Experimental results

Be4Si2O7(OH)2 (at 589 nm, bertrandite, greatest principal value) was studied experimentally, and its refractive index equals 1.614.

As measured, CdS (at 671 nm, greenockite, lithium light) is found to have a refractive index of 2.43.

As measured, MgGa2O4 (at 633 nm, spinel, doped with 0.143 at.% Ni) is found to have a refractive index of 1.88.

As measured, Mn2SiO4 (Pnma, at 589 nm, tephroite, greatest principal value) is found to have a refractive index of 1.817.

Al (at 632.8 nm) was studied experimentally, and its refractive index equals 1.49.

As measured, HCaAsO4(H2O) (at 589 nm, greatest principal value) is found to have a refractive index of 1.638.

CdTe (infrared) was studied experimentally, and its refractive index equals 2.67.

As measured, KNbO3 (at 632.8 nm, mm2, along b) is found to have a refractive index of 2.3296.

As measured, KFe3AlSi3O10(OH)2 (C2/m, at 589 nm, annite-1M, synthetic end-member, least principal value) is found to have a refractive index of 1.631.

As measured, SiO2 (amorphous, at 633 nm, synthetic fused silica, HPFS 7980) is found to have a refractive index of 1.457.

As measured, SiO2 (at 434.047 nm, quartz, absolute index (relative to vacuum), in the basal plane, 578 K) is found to have a refractive index of 1.5523.

As measured, Na2Ca2(CO3)3 (at 589 nm, shortite, single listed index) is found to have a refractive index of 1.555.

Na2Si2O5 (P21/c, at 589 nm, natrosilite, least principal value) was studied experimentally, and its refractive index equals 1.5.

Na2CO3(H2O)10 (Cc, at 589 nm, natron, greatest principal value) was studied experimentally, and its refractive index equals 1.44.

(NPCl2)6 (triclinic, least principal value) was studied experimentally, and its refractive index equals 1.628.

Na2Fe(SO4)2(H2O)4 (at 589 nm, least principal value) was studied experimentally, and its refractive index equals 1.493.

Mn5(AsO4)2(OH)4 (at 589 nm, arsenoclasite, greatest principal value) was studied experimentally, and its refractive index equals 1.816.

CaB2O2(OH)4 (at 589 nm, vimsite, greatest principal value) was studied experimentally, and its refractive index equals 1.614.

CdTe (at 10600 nm, 293 K) was studied experimentally, and its refractive index equals 2.6739.

CaMnBe2Si5O13(OH)2(H2O)2 (Pca21, at 589 nm, chiavennite, middle principal value) was studied experimentally, and its refractive index equals 1.6.

H2O (at 199600 nm, ice, 272 K) was studied experimentally, and its refractive index equals 1.8275.

As measured, SrHPO4 (at 589 nm, orthorhombic, least principal value) is found to have a refractive index of 1.608.

As measured, CdSe (at 1529.5 nm, hexagonal, point group 6mm, in the basal plane) is found to have a refractive index of 2.4861.

As measured, CaSO4 (anhydrite) is found to have a refractive index of 1.59.